Reported measurements

In the laboratory, ZnO (at 450 nm, hexagonal, 6mm, along c) shows a refractive index of 2.123.
According to lab measurements, CdS (at 633 nm, hexagonal 6mm, in the basal plane) has a refractive index of 2.46.
According to lab measurements, K2La(NO3)5(H2O)2 (at 365 nm, middle principal value) has a refractive index of 1.582.
In the laboratory, CdS0.5Se0.5 (at 694 nm) shows a refractive index of 2.5.